Experiments find that Fe (2p, for Fe) has a core-level binding energy of 707 eV.
Experiments find that Gd2O3 (film, 1s, Gd-O component, for O) has a core-level binding energy of 530.9 eV.
Experiment gives Ge (2p3/2, from valence band top, for Ge) a core-level binding energy of 1217 eV.
Experiment gives BN (monolayer, hexagonal, 1s, on sapphire, before O2 plasma treatment, for N) a core-level binding energy of 397.8 eV.
Experiments find that As (3d3/2, elemental As on chemically cleaned InGaAs surface, for As) has a core-level binding energy of 42.5 eV.
Experiment gives Au (3d5/2 (M5), for Au) a core-level binding energy of 2206 eV.
Experiment gives Y0.80Ca0.20MnO3 (3d5/2, C 1s at 284.8 eV, for Y) a core-level binding energy of 156.6 eV.
Experiment gives BaO (O 1s, for O) a core-level binding energy of 528.4 eV.
Experiment gives Fe2O3 (1s, C 1s = 285.0 eV reference, for O) a core-level binding energy of 530 eV.
Experiment gives Au (4f7/2, surface-atom component of clean surface, for Au) a core-level binding energy of 83.6 eV.
Experiments find that CsCl (4d3/2, for Cs) has a core-level binding energy of 77 eV.
Experiments find that In41.81Sn4.71O53.48 (film, In 3d5/2, tin-doped indium oxide, Ar-sputtered surface, for In) has a core-level binding energy of 444.3 eV.
Experiments find that Ir (5p3/2, for Ir) has a core-level binding energy of 50.5 eV.
Experiments find that Dy (3d5/2, for Dy) has a core-level binding energy of 1292.6 eV.
Experiments find that Cd (3s, for Cd) has a core-level binding energy of 771.7 eV.
Experiments find that Ni2O3 (Ni 2p3/2, C 1s reference 284.6 eV, for Ni) has a core-level binding energy of 855.3 eV.
Experiments find that Li4SiO4 (O 1s, non-bridging oxygen, crystalline, C 1s at 284.8 eV, for O) has a core-level binding energy of 531.4 eV.
Experiments find that TaC (film, 4f7/2, for Ta) has a core-level binding energy of 23.4 eV.
Experiment gives Sm0.1Sr0.9TiO3 (powder, perovskite, 1s, lattice oxygen component, C 1s at 284.6 eV, oxygen-deficient, for O) a core-level binding energy of 529.7 eV.
Experiment gives Fe3P (2p3/2, for P) a core-level binding energy of 129.4 eV.
Experiment gives TiO2 (Ti 2p3/2, for Ti) a core-level binding energy of 458.5 eV.
Experiments find that CdO (1s, C 1s set at 284.9 eV, for O) has a core-level binding energy of 528.9 eV.
Experiments find that Ba (4p1/2, for Ba) has a core-level binding energy of 192 eV.
Experiment gives Al6Si2O13 (mullite, 2p, referenced to C 1s at 285.0 eV, for Al) a core-level binding energy of 75 eV.